Laboratory data

Fe (273.15 K) by measurement -> volume thermal expansion coefficient 34.35 10⁻⁶/K